Experimental results

Experiments find that Ge40S60 (amorphous, infrared glass) has a refractive index of 2.3.
Experiment gives NaCl (at 686 nm, halite) a refractive index of 1.5391.
Experiment gives AlOHSO4(H2O)5 (at 589 nm, least principal value) a refractive index of 1.44.
Experiments find that Pb3MgNb2O9 (cubic perovskite) has a refractive index of 2.56.
Experiment gives Mg1.853Fe0.147SiO4 (Pnma, at 589 nm, olivine, natural crystal, Fe includes minor Mn, middle principal value) a refractive index of 1.6669.
Experiments find that C (amorphous, film, nearly constant over 0.6-5 eV; hydrogen-free, ion-beam deposited at 200 eV, 298 K) has a refractive index of 2.6.
Experiments find that MgO (film, at 550 nm, substrate at 50 C) has a refractive index of 1.7.
Experiments find that ZrSiO4 (I41/amd, at 589 nm, zircon, high-property (non-metamict) gem zircon, along c) has a refractive index of 1.984.
Experiment gives NH4H2AsO4 (at 750 nm, in the basal plane) a refractive index of 1.5704.
Experiment gives Sb2O3 (valentinite, biaxial crystal) a refractive index of 2.35.
Experiments find that Ca(IO3)2 (P21/c, at 589 nm, lautarite, greatest principal value) has a refractive index of 1.888.
Experiment gives H2O (P63/mmc, ice Ih, visible light, 253.15 K) a refractive index of 1.31.